Experiments find that Ca5Si2O7(CO3)2 (tilleyite) has a density of 2.82 g/cm³. Experiment gives Cu (polycrystal, electrodeposited, sulfate bath without additives) a density of 8.926 g/cm³. Experiment gives Sc2Si2O7 (Ce-doped) a density of 3.3 g/cm³. Experiments find that Pu (β, monoclinic, 463 K) has a density of 17.7 g/cm³. Experiment gives TlNO2 (298 K) a density of 5.7 g/cm³. Experiments find that Fe4N has a density of 7.21 g/cm³. Experiments find that Cu2HgSnTe4 (tetragonal, directly measured, not X-ray) has a density of 6.66 g/cm³. Experiment gives CsGa(SO4)2(H2O)12 a density of 2.113 g/cm³. Experiments find that B (yellow) has a density of 2.34 g/cm³. Experiments find that TmAl2 has a density of 6.286 g/cm³. Experiments find that ZrB12 (UB12 type) has a density of 3.63 g/cm³. Experiments find that NH4Ce(SO4)2(H2O)4 (monoclinic) has a density of 2.54 g/cm³. Experiments find that Ta2O5 (orthorhombic) has a density of 8.2 g/cm³. Experiments find that BaZnSnS4 (orthorhombic, calculated from X-ray cell) has a density of 4.019 g/cm³. Experiment gives H2O (C2/c, ice V, high-pressure phase recovered to zero pressure, 98 K) a density of 1.231 g/cm³. Experiments find that NH4F (solid, 298 K) has a density of 1.009 g/cm³. Experiment gives KCl (Fm-3m) a density of 1.98 g/cm³. Experiment gives (Sm0.75La0.25)2Zr2O7 (ceramic, pyrochlore, theoretical density from XRD cell) a density of 6.5124 g/cm³. Experiment gives Mg3B7O13Cl (boracite, specific gravity, rounded) a density of 2.9 g/cm³. Experiments find that Ni (initial density of shock-wave samples) has a density of 8.87 g/cm³. Experiments find that Pb2U5O17(H2O)4 (curite, calculated from cell and ideal formula) has a density of 7.12 g/cm³. Experiments find that Ca3Fe2Si3O12 (demantoid garnet, natural gem) has a density of 3.84 g/cm³. Experiments find that Na2PtBr6(H2O)6 (triclinic) has a density of 3.323 g/cm³. Experiment gives Zn3V2TeO10 (monoclinic, from X-ray cell) a density of 4.447 g/cm³. Experiments find that LiNH2 (298 K) has a density of 1.18 g/cm³. Experiments find that Cs2Mo12Se14 (R-3, X-ray density from lattice parameters) has a density of 6.33 g/cm³. Experiment gives CeBr3 (P63/m) a density of 5.21 g/cm³. Experiment gives Cu (Fm-3m, fcc, 99.95% pure, given as specific gravity, 293 K) a density of 8.92 g/cm³. Experiments find that Ir3Nb (Pm-3m, L12) has a density of 18.8 g/cm³. Experiment gives K6V3Mo10O40(H2O)13 (P-43m, α-Keggin-type, X-ray density) a density of 3.085 g/cm³. Experiment gives LaAl3(AsO4)2(OH)6 (arsenoflorencite-(La), trigonal, calculated from X-ray cell) a density of 4.159 g/cm³. Experiment gives Ni3P (tetragonal, 298 K) a density of 7.7 g/cm³.